Measured properties

By experiment, one obtains for Cu (Fm-3m, fcc, for T) a diffusion prefactor D0 of 0.0061 cm²/s.